Reported measurements

| composition | refractive index, measured |
|---|---|
| ZnO (at 1000 nm, uniaxial crystal, in the basal plane) | 1.9 |
| Ge33As12Se55 (amorphous, at 10000 nm) | 2.5 |
| YFeO3 (at 1.001e+06 nm, orthoferrite, at 299 GHz, along c, 300 K) | 5 |
| Ca(UO2)2(VO4)2(H2O)4 (at 589 nm, greatest principal value) | 1.9 |
| ZnS (P63mc, at 400 nm, wurtzite, along c) | 2.6 |
| ZnSO4(H2O)7 (P212121, at 589 nm, orthorhombic, greatest principal value) | 1.5 |
| InP (at 1000 nm, wavelength approximate) | 3.3 |
| Mg3(PO4)2(H2O)8 (at 589 nm, bobierrite, biaxial crystal) | 1.5 |